Values from experiment

## Na3.8Sn0.9P0.1S3.9Br0.1 (tetragonal)
Experimental results
unit cell: a = 13.79 Å, c = 27.44 Å